KCl (Fm-3m, sylvite, specific gravity) was studied experimentally, and its density equals 1.99 g/cm³.
As measured, As (grey, 293 K) is found to have a density of 5.73 g/cm³.
Mg2Al4Si5O18 (cordierite) was studied experimentally, and its density equals 2.51 g/cm³.
ZrC (cubic) was studied experimentally, and its density equals 6.44 g/cm³.
Sb (as-cast) was studied experimentally, and its density equals 6.62 g/cm³.
As measured, Ca(UO2)4(AsO4)2(OH)4(H2O)6 (arsenuranylite, calculated from X-ray cell) is found to have a density of 4.25 g/cm³.
As measured, K2Te is found to have a density of 2.51 g/cm³.
V (cubic) was studied experimentally, and its density equals 5.96 g/cm³.
AgI (P63mc, wurtzite (B4)) was studied experimentally, and its density equals 5.69 g/cm³.
Cs3Sb (cubic) was studied experimentally, and its density equals 4.4 g/cm³.
As measured, B4C (ceramic, bulk density of dense ceramic) is found to have a density of 2.52 g/cm³.
As measured, Zr (298 K) is found to have a density of 6.44 g/cm³.
As measured, NpF6 is found to have a density of 5 g/cm³.
PbSbO2Cl (nadorite, X-ray density) was studied experimentally, and its density equals 7.05 g/cm³.
PbSO4 (specific gravity relative to water) was studied experimentally, and its density equals 6.3 g/cm³.
MgCO3 (magnesite, specific gravity) was studied experimentally, and its density equals 2.96 g/cm³.
NaNO2 (Imm2, β, 298 K) was studied experimentally, and its density equals 2.168 g/cm³.
CsGaGeS4 (orthorhombic, from X-ray cell) was studied experimentally, and its density equals 3.507 g/cm³.
CaCO3 (R-3c, calcite, 398 K) was studied experimentally, and its density equals 2.707 g/cm³.
As measured, Pr2O3 (P-3m1, trigonal) is found to have a density of 6.88 g/cm³.
As measured, Sr(ReO4)2 is found to have a density of 4.95 g/cm³.
As measured, Pd3Pb (Pm-3m, synthetic) is found to have a density of 13.32 g/cm³.
Eu2S3.81 was studied experimentally, and its density equals 5.7 g/cm³.
As measured, CuB24 is found to have a density of 2.82 g/cm³.
Sr (293 K) was studied experimentally, and its density equals 2.5 g/cm³.
As measured, NH4I (Fm-3m, I (fcc)) is found to have a density of 2.455 g/cm³.
As measured, Na1.6Ca0.2Al2Si5.2O14.4 (oligoclase) is found to have a density of 2.7 g/cm³.
As measured, NiAl (approximate) is found to have a density of 5.9 g/cm³.
As measured, MgAl2O4 (Fd-3m, spinel, initial density before shock) is found to have a density of 3.58 g/cm³.
UN (cubic) was studied experimentally, and its density equals 14.3 g/cm³.
FePO4(H2O)2 (metastrengite (phosphosiderite)) was studied experimentally, and its density equals 2.76 g/cm³.
BaLaTh(VO4)3 (P21/c, monazite type, calculated from measured cell) was studied experimentally, and its density equals 5.54 g/cm³.